Experimental results

Cu (523 K) by measurement -> elastic constant C44 68.52 GPa
Sn (white tin, 288 K) by measurement -> elastic constant C44 21.93 GPa